Values from experiment

composition	vacancy migration energy (measured) [eV]
Al (fcc)	0.58
Be (P63/mmc, hcp)	0.8